Values from experiment

Experiments find that Ir (Fm-3m, fcc, 298 K) has an elastic constant C11 of 600 GPa.
Experiment gives InSb (F-43m, zinc blende) an elastic constant C11 of 69.18 GPa.
Experiment gives Cr (adiabatic, 77 K) an elastic constant C11 of 391 GPa.
Experiments find that Ni has an elastic constant C11 of 252 GPa.
Experiments find that Re (P63/mmc, hcp) has an elastic constant C11 of 616 GPa.
Experiments find that Ca1.44Mg0.84Fe0.69Mn0.03Al2Si3O12 (garnet, 298 K) has an elastic constant C11 of 310.2 GPa.
Experiments find that Fe3Al2(SiO4)3 (almandine garnet, natural garnet, 293 K) has an elastic constant C11 of 304.8 GPa.
Experiment gives Nb (Im-3m, bcc) an elastic constant C11 of 252.7 GPa.
Experiments find that GaAs (298 K) has an elastic constant C11 of 118.4 GPa.
Experiment gives Zr0.85Y0.15O1.925 (Fm-3m, fluorite, 298 K) an elastic constant C11 of 402 GPa.
Experiments find that Al (293 K) has an elastic constant C11 of 106.9 GPa.
Experiment gives Na0.76Ca0.24Al1.24Si2.76O8 (plagioclase, natural An24, finely twinned, treated as monoclinic, X=a Y=b Z=c*) an elastic constant C11 of 81.8 GPa.
Experiment gives NaI (Fm-3m, NaCl type, 298 K) an elastic constant C11 of 30.35 GPa.
Experiments find that NaCl (290 K) has an elastic constant C11 of 48.64 GPa.
Experiment gives Ru (hexagonal, 298 K) an elastic constant C11 of 562.6 GPa.
Experiment gives Nd (P63/mmc, α, double close-packed hexagonal, 300 K) an elastic constant C11 of 54.77 GPa.